Experimental results

Measurements on Cr0.0093Fe0.9907 (polycrystal, α, paramagnetic, for Fe) yield an activation energy of diffusion of 60 kcal/mol. By experiment, one obtains for Ni0.567Co0.433 (for Co, 1436 to 1666 K) an activation energy of diffusion of 63 kcal/mol. By experiment, one obtains for NaCl (above 550 C, for Na) an activation energy of diffusion of 41 kcal/mol. By experiment, one obtains for Cu0.528Zn0.472 (polycrystal, β, disordered, for Co, 743 to 973 K) an activation energy of diffusion of 27 kcal/mol. By experiment, one obtains for Ti (polycrystal, β, for Pu, 1173 to 1373 K) an activation energy of diffusion of 15 kcal/mol. Measurements on Fe0.903Cr0.097 (for Fe, 1050 to 1098 K) yield an activation energy of diffusion of 52 kcal/mol. Measurements on Ni0.75Ti0.25 (polycrystal, for Ni, 1202 to 1501 K) yield an activation energy of diffusion of 93 kcal/mol. Measurements on Fe (α, ferromagnetic, for Ni, 873 to 953 K) yield an activation energy of diffusion of 59 kcal/mol.